- GaP (acceptor, Ga site, low temperature, for Mg): defect level above the valence band (experimental) 60 meV
- Si (acceptor, substitutional, at liquid-helium temperature, for Ga): defect level above the valence band (experimental) 72.3 meV
- Ge (Ag0 level, for Ag): defect level above the valence band (experimental) 130 meV
- GaN (acceptor, approximate value, for Mg): defect level above the valence band (experimental) 170 meV
- GaN (P63mc, wurtzite, acceptor, approximate, for Mg): defect level above the valence band (experimental) 200 meV
- Ge (for Mn, 30 to 400 K): defect level above the valence band (experimental) 160 meV
- SiC (F-43m, zincblende, acceptor, for Al): defect level above the valence band (experimental) 275 meV
- Al0.2Ga0.8As (film, Fe-related hole trap, apparent activation energy, LPE, for Fe): defect level above the valence band (experimental) 610 meV
- GaAs (acceptor, very dilute doping limit, for Mn): defect level above the valence band (experimental) 110 meV
- Si (for B): defect level above the valence band (experimental) 45 meV
- InSb (acceptor, approximate value, for Cd): defect level above the valence band (experimental) 10 meV
- Hg0.766Cd0.234Te (film, acceptor, LPE sample, for Hg vacancy): defect level above the valence band (experimental) 19 meV
- CdTe (acceptor, for P): defect level above the valence band (experimental) 68.2 meV
- ZnSe (film, acceptor, from free electron-to-acceptor transition, for N, 10 K): defect level above the valence band (experimental) 109 meV
- GaAs (acceptor activation energy, in p-type layer converted by annealing in hydrogen, for Mn): defect level above the valence band (experimental) 98 meV
- Ge (substitutional acceptor, 0/- transition, enthalpy from free-energy analysis, for Cu): defect level above the valence band (experimental) 41.3 meV